Reported measurements

In the laboratory, Ir shows a work function of 5.18 eV.
According to lab measurements, Nb ((335) face) has a work function of 4.55 eV.
In the laboratory, Hf (polycrystal, average over exposed faces, mean of several experiments) shows a work function of 3.53 eV.
In the laboratory, Ni ((110) face) shows a work function of 4.64 eV.
In the laboratory, Sr (effective Richardson-Dushman value, from emission slope) shows a work function of 2.7403 eV.
According to lab measurements, GaSb ((110) face, n-type) has a work function of 4.01 eV.
In the laboratory, NbC (cubic face-centered, effective work function, 1800 K) shows a work function of 3.93 eV.
In the laboratory, CeS (1500 K) shows a work function of 3.66 eV.